Experimental results

[measured] Fe56Co7Ni7Zr8Ta2B20 (amorphous, bulk metallic glass, annealed 300 s at 800 K): saturation magnetostriction = 14 10⁻⁶
[measured] Fe (bcc, saturation, along [111], 298 K): saturation magnetostriction = -22.7 10⁻⁶
[measured] Ni3Fe (polycrystal, atomically ordered, 298 K): saturation magnetostriction = 10 10⁻⁶
[measured] Fe3O4 (along [111], 298 K): saturation magnetostriction = 81 10⁻⁶
[measured] Fe0.512Ni0.488 (polycrystal, 87 K): saturation magnetostriction = 26.8 10⁻⁶
[measured] MnFe2O4 (along [111], 298 K): saturation magnetostriction = 4.5 10⁻⁶
[measured] CoFe2O4 (ceramic, non-oriented, slip cast, before magnetic annealing): saturation magnetostriction = -150 10⁻⁶
[measured] Tb (along a, 4.2 K): saturation magnetostriction = 5460 10⁻⁶
[measured] Tb0.5Dy0.5 (P63/mmc, hcp, under 4.89 MPa axial compressive stress, along b, 77 K): saturation magnetostriction = 5300 10⁻⁶
[measured] Co (polycrystal, approximate value, 298 K): saturation magnetostriction = -62 10⁻⁶
[measured] Y3Fe3.66Ga1.34O12 (along [111], 77 K): saturation magnetostriction = -0.82 10⁻⁶
[measured] Fe80P10Si10 (amorphous, melt-quenched ribbon, 298 K): saturation magnetostriction = 27.9 10⁻⁶
[measured] Y3Fe5O12 (polycrystal, garnet, 298 K): saturation magnetostriction = -2 10⁻⁶
[measured] Y3Fe4.52Sc0.48O12 (garnet, along [100], 77 K): saturation magnetostriction = 1.75 10⁻⁶
[measured] Y3Fe3.66Ga1.34O12 (garnet, along [111], 77 K): saturation magnetostriction = -0.82 10⁻⁶
[measured] Fe81.6Ga18.4 (polycrystal, strongly eta-textured rod, stress-annealed, strain from demagnetised state, zero stress, along rod axis): saturation magnetostriction = 290 10⁻⁶